Values from experiment

| formula | thermal conductivity [W/(m K)], experimental |
|---|---|
| BaFe12O19 (ceramic, approximate, magnet material of density 4.7-5.1 g/cm3) | 5.86 |
| Ti (77 K) | 33 |
| MgAl2O4 (Fd-3m, ceramic, spinel, approximate value) | 12 |
| Rh (fcc, 293 K) | 130 |
| SiO2 (amorphous, quartz glass, 273 K) | 1.389 |
| Bi0.52Sb1.48Te2.88Se0.12 (lattice part, p-type, Te doped, 298 K) | 1 |
| B (rhombohedral, 293 K) | 29 |
| Al2O3 (sapphire) | 41.8 |
| CaCl2(H2O)6 (296 K) | 1.088 |
| Ti (alpha, hexagonal, commercially pure, 298 K) | 17 |
| BaSO4 (barite, along c, 298 K) | 1.6 |
| KF (300 K) | 8.3 |
| Cu (99.98% pure, annealed, 100 K) | 480 |
| Al2SiO5 (polycrystal, kyanite, 298 K) | 14.2 |
| SiO2 (quartz, along c, 442 K) | 6.99 |
| AlN (ceramic, hot-pressed, before annealing) | 152 |